FeS (relative to Fe metal, for Fe) | lab-measured | isomer shift 0.91 mm/s
Fe7Si8O22(OH)2 (grunerite, relative to metallic Fe; Fe2+ at M4 site, for Fe, 298 K) | lab-measured | isomer shift 1.1 mm/s
Eu0.1WO3 (relative to EuF3, for Eu, 300 K) | lab-measured | isomer shift 0 mm/s
NaFeF4 (amorphous, mean, vapour-deposited, relative to metallic iron at 300 K, for Fe, 298 K) | lab-measured | isomer shift 0.45 mm/s
Zn2TiO4 (inverse spinel, centre shift including second-order Doppler shift, relative to wurtzite ZnO, site 1 of 4, for Zn) | lab-measured | isomer shift 0.0024 mm/s
AgCrSnSe4 (relative to BaSnO3 source, for Sn) | lab-measured | isomer shift 1.5 mm/s
KI (129I, relative to ZnTe, for I, 80 K) | lab-measured | isomer shift -0.51 mm/s
Fe5HO8(H2O)4 (ferrihydrite, relative to iron metal; poorly crystalline, defective structure, for Fe, 292 K) | lab-measured | isomer shift 0.35 mm/s
EuCO3 (151Eu, Eu2+, against Eu2O3, for Eu, 298 K) | lab-measured | isomer shift -14.03 mm/s
EuAl4 (153Eu 103-keV transition, relative to Eu2O3, for Eu, 4.2 K) | lab-measured | isomer shift 13.3 mm/s
LiI (relative to ZnTe, 129I centre shift, for I) | lab-measured | isomer shift -0.38 mm/s
KSbF6 (relative to InSb, for Sb, 4.2 K) | lab-measured | isomer shift 12.3 mm/s
SnBr2 (relative to SnO2, for Sn) | lab-measured | isomer shift 3.92 mm/s
Na2H4TeO6 (against 125I/Cu, at liquid nitrogen temperature, for Te) | lab-measured | isomer shift -1.12 mm/s
SrSn2O(OH)4 (relative to alpha-Sn, for Sn) | lab-measured | isomer shift 0.45 mm/s
FeCO3 (relative to alpha-Fe, for Fe) | lab-measured | isomer shift 1.38 mm/s